Measured properties

## Fe5C2 (powder, χ-carbide, site II, relative to alpha-Fe, in used catalyst, for Fe, 77 K)
Lab-measured results
isomer shift: 0.44 mm/s

## Fe0.99Au0.01 (relative to pure Au metal, for Au, 11 K)
Lab-measured results
isomer shift: 5.8 mm/s

## W (182W, against Ta source, for W, 22 K)
Lab-measured results
isomer shift: 1.3 mm/s

## FeS2 (Pa-3, powder, pyrite, against alpha-Fe; natural pyrite in sediment, for Fe, 293 K)
Lab-measured results
isomer shift: 0.31 mm/s

## Nd2Fe17N2.6 (weighted average over Fe sites, relative to room-temperature alpha-iron, for Fe, 85 K)
Lab-measured results
isomer shift: 0.164 mm/s

## Sn (beta, relative to BaSnO3 source, for Sn, 80 K)
Lab-measured results
isomer shift: 2.65 mm/s

## Fe2O3 (α, against bcc Fe, for Fe, 296 K)
Lab-measured results
isomer shift: 0.39 mm/s

## FeC0.076 (Fm-3m, austenite, vs alpha-Fe at room temperature; Fe with one nearest C (ordered-model fit), for Fe)
Lab-measured results
isomer shift: 0.01 mm/s

## Na2SnS3 (alpha, relative to BaSnO3 source at room temperature, for Sn, 77 K)
Lab-measured results
isomer shift: 1.15 mm/s

## Co(NH3)6FeCl6 (relative to alpha-Fe, for Fe, 78 K)
Lab-measured results
isomer shift: 0.54 mm/s

## FeCl2 (relative to stainless steel, second-order Doppler shift included, for Fe)
Lab-measured results
isomer shift: 1.19 mm/s

## FeCO3 (R-3c, siderite, relative to iron metal, for Fe, 80 K)
Lab-measured results
isomer shift: 1.361 mm/s

## SnO (black, against SnO2, for Sn, 77 K)
Lab-measured results
isomer shift: 2.71 mm/s

## NiFeF5(H2O)2 (powder, inverse weberite, Fe3+ site, relative to metallic iron at 300 K, for Fe)
Lab-measured results
isomer shift: 0.45 mm/s

## SrFe6Cr6O19 (4f1 site, relative to Rh, paramagnetic, for Fe, 870 K)
Lab-measured results
isomer shift: -0.03 mm/s

## CaLaBaCu2.91Fe0.09O7 (P4/mmm, relative to metallic Fe at RT; doublet A, Fe at Cu(1) chain site, fourfold oxygen coordination, for Fe, 298 K)
Lab-measured results
isomer shift: 0.115 mm/s

## Ba0.3Nd0.7CoO3 (pseudocubic, low-energy line, 57Co-doped sample as source, against 310 stainless steel, for Fe, 110 K)
Lab-measured results
isomer shift: 0.29 mm/s

## Er13.5Fe44.5B42 (relative to α-Fe, for Fe, 4.2 K)
Lab-measured results
isomer shift: 0.18 mm/s

## Fe3(OH)6Cl (green rust GR1, Fe(II) doublet D2, vs alpha-Fe at ambient, for Fe, 20 K)
Lab-measured results
isomer shift: 1.29 mm/s

## Eu2O3 (153Eu 103 keV line, absorber relative to source of Eu in Sm metal, for Eu)
Lab-measured results
isomer shift: -7.8 mm/s

## CaFe3Si2O8(OH) (ilvaite, relative to iron metal; Fe(II) on A site, for Fe, 190 K)
Lab-measured results
isomer shift: 0.86 mm/s

## MgO (periclase, Fe2+ dopant in MgO, relative to Fe foil, for Fe)
Lab-measured results
isomer shift: 1 mm/s

## K2Pt(CN)4 (relative to platinum metal, for Pt, 4.2 K)
Lab-measured results
isomer shift: -1.7 mm/s

## Fe3O4 (magnetite, octahedral B-site Fe2.5+, relative to iron, for Fe, 298 K)
Lab-measured results
isomer shift: 0.67 mm/s

## Eu0.94Mo6S6.61 (Chevrel phase, relative to 151Sm2O3 source; magnetically split spectra below 0.5 K, for Eu)
Lab-measured results
isomer shift: -12.9 mm/s

## CaFe3Si2O8(OH) (ilvaite, relative to iron metal; averaged Fe(II,III) on A site, for Fe, 610 K)
Lab-measured results
isomer shift: 0.35 mm/s

## Mn0.4Cd1.6Sb2O7 (pyrochlore, relative to SnO2 (121Sn source), for Sb, 4.2 K)
Lab-measured results
isomer shift: 0 mm/s

## Sm2Fe17N2.6 (6c site, relative to room-temperature alpha-iron, for Fe, 85 K)
Lab-measured results
isomer shift: 0.285 mm/s

## CuFeO2 (relative to Fe; temperature unspecified within 4.2-300 K, for Fe)
Lab-measured results
isomer shift: 0.5 mm/s

## Ba0.2La0.8CoO3 (relative to Fe metal; low-energy line, low-spin trivalent and tetravalent sites, for Fe, 578 K)
Lab-measured results
isomer shift: 0.03 mm/s

## Fe3O4 (Fd-3m, magnetite, relative to alpha-Fe; Fe3+ (tetrahedral) sextet, accessory magnetite in natural chrysotile, for Fe, 298 K)
Lab-measured results
isomer shift: 0.26 mm/s

## Fe3O4 (magnetite, relative to alpha-Fe, sextet 2, natural mineral, for Fe, 298 K)
Lab-measured results
isomer shift: 0.65 mm/s